Rb5Zr4F21 by measurement -> melting point 430 °C
Fe3Re2 by measurement -> melting point 1520 °C